As measured, KAl3Si3O10(OH)2 (at 589 nm, muscovite, greatest principal value) is found to have a refractive index of 1.5997.
As measured, Be3Al2Si6O18 (at 589 nm, beryl, purest synthetic, low alkali, least principal value) is found to have a refractive index of 1.56.
As measured, La2O3 (film, at 550 nm, dip-coated film) is found to have a refractive index of 1.78.
Rb2Cd(SO4)2(H2O)6 (at 671 nm, least principal value) was studied experimentally, and its refractive index equals 1.4773.
K2OsO2Cl4 (I4/mmm, at 589.3 nm, tetragonal, in the basal plane) was studied experimentally, and its refractive index equals 1.757.
InAs (F-43m, at 619.9 nm, zincblende) was studied experimentally, and its refractive index equals 3.995.
As measured, ZnSe (ceramic, sintered infrared optical material) is found to have a refractive index of 2.4.
V (at 2000 nm, bulk sample) was studied experimentally, and its refractive index equals 2.08.
As measured, Mn0.76Al1.23Fe0.02SiO5 (at 589 nm, kanonaite, least principal value) is found to have a refractive index of 1.702.
Cu (film, at 650 nm, evaporated) was studied experimentally, and its refractive index equals 0.142.
As measured, RbNb(BO3)2 (at 589 nm, least principal value) is found to have a refractive index of 1.757.
As measured, ZnTe (at 616 nm, cubic (-43m)) is found to have a refractive index of 3.01.
As measured, Ca16Al8(OH)54(CO3)(H2O)21 (at 589 nm, hydrocalumite, least principal value) is found to have a refractive index of 1.535.
Ca5(PO4)3Br (P63/m, at 589 nm, apatite, in the basal plane) was studied experimentally, and its refractive index equals 1.682.
As measured, ZnSe (ceramic, at 10000 nm, 293 K) is found to have a refractive index of 2.408.
As measured, Ge (at 514.5 nm) is found to have a refractive index of 4.6.
As measured, SiO2 (amorphous, film, at 1000 nm) is found to have a refractive index of 1.45.
Al2O3 (at 589 nm, hexagonal, middle principal value) was studied experimentally, and its refractive index equals 1.769.
SiO2 (at 589 nm, melanophlogite) was studied experimentally, and its refractive index equals 1.425.
MgSiO3 (at 589 nm, enstatite (orthopyroxene), pure end member, middle principal value) was studied experimentally, and its refractive index equals 1.653.
K3Na7Mg2(SO4)6(NO3)2(H2O)6 (at 589 nm, humberstonite) was studied experimentally, and its refractive index equals 1.474.
As measured, ZnTe (at 690 nm, cubic, point group -43m) is found to have a refractive index of 2.93.
As measured, Ca4B4(BO4)(SiO4)3(OH)3(H2O) (P21/c, at 589 nm, bakerite, least principal value) is found to have a refractive index of 1.624.
SiC was studied experimentally, and its refractive index equals 2.654.
Hg2OCl (at 589 nm, greatest principal value) was studied experimentally, and its refractive index equals 2.66.
Ca2ZnSi2O7 (at 589 nm, least principal value) was studied experimentally, and its refractive index equals 1.6618.
As measured, Si (film, at 500 nm) is found to have a refractive index of 4.3.
K3(UO2)2F7(H2O)2 (at 589 nm, middle principal value) was studied experimentally, and its refractive index equals 1.459.
As measured, CdSe (wavelengths above 8 um) is found to have a refractive index of 2.42.
As measured, Co3(AsO4)2(H2O)8 (at 589 nm, erythrite, single value) is found to have a refractive index of 1.66.
As measured, C (Fd-3m, at 226 nm, diamond) is found to have a refractive index of 2.74.
As measured, MgSO4(H2O)5 (P-1, at 589 nm, pentahydrite, least principal value) is found to have a refractive index of 1.495.